Ta₃Be₂ is a metal (E_g = 0 eV).

E_g(beryllium oxide (BeO)) = 10.6 eV.